Laboratory data

By experiment, one obtains for Al5SiO9.5 (mullite, 298 K) an elastic constant C66 of 79 GPa.
Measurements on Sn (I41/amd, β, 301 K) yield an elastic constant C66 of 24 GPa.
Measurements on Li2SO4(H2O) (monoclinic, 298 K) yield an elastic constant C66 of 27.7 GPa.
By experiment, one obtains for SiO2 (α quartz, constant electric field, 298 K) an elastic constant C66 of 40.5 GPa.
Measurements on Mg1.8Fe0.2SiO4 (olivine, isothermal, 298 K) yield an elastic constant C66 of 78.3 GPa.
Measurements on Bi (trigonal) yield an elastic constant C66 of 17.65 GPa.
By experiment, one obtains for SrCO3 (strontianite (aragonite type), 298 K) an elastic constant C66 of 31.5 GPa.
By experiment, one obtains for BaSO4 (barite, 298 K) an elastic constant C66 of 25.5 GPa.
By experiment, one obtains for AlN (film, sputtered c-axis-oriented polycrystalline film) an elastic constant C66 of 119 GPa.
Measurements on ZnS (hexagonal, constant electric field, 298 K) yield an elastic constant C66 of 32.5 GPa.
Measurements on CaCO3 (aragonite, 298 K) yield an elastic constant C66 of 43 GPa.
By experiment, one obtains for AgI (P63mc, wurtzite, 298 K) an elastic constant C66 of 3.99 GPa.
Measurements on KB5O8(H2O)4 (293 K) yield an elastic constant C66 of 5.7 GPa.
By experiment, one obtains for Mg2SiO4 (forsterite, 1200 K) an elastic constant C66 of 66.2 GPa.
By experiment, one obtains for GaPO4 (low-temperature form, point group 32, 298 K) an elastic constant C66 of 22.38 GPa.
By experiment, one obtains for Y (P63/mmc, hcp, 300 K) an elastic constant C66 of 24.7 GPa.
Measurements on Co (P63/mmc, hcp, 73 K) yield an elastic constant C66 of 76.2 GPa.
By experiment, one obtains for Mg2SiO4 (wadsleyite, adiabatic, 298 K) an elastic constant C66 of 98 GPa.
By experiment, one obtains for BaSO4 (barite, 298 K) an elastic constant C66 of 28 GPa.
By experiment, one obtains for Fe2O3 (R-3c, hematite) an elastic constant C66 of 93.5 GPa.
By experiment, one obtains for Ca3(VO4)2 (R3c, II, trigonal) an elastic constant C66 of 26.26 GPa.
By experiment, one obtains for Na2SO4 (orthorhombic) an elastic constant C66 of 24 GPa.
By experiment, one obtains for ZnO (hexagonal) an elastic constant C66 of 44 GPa.
Measurements on Ca5(PO4)3F (fluorapatite, natural crystal, 298 K) yield an elastic constant C66 of 49.5 GPa.